Laboratory data

When GaP (F-43m, zinc-blende, heavy holes) is measured, the hole mass is 0.67 m_e.